- LiNbO3 (largest reported component): Pockels coefficient (measured) 32 pm/V
- HgS (at 3390 nm, trigonal, class 32, r11, clamped): Pockels coefficient (measured) 4.2 pm/V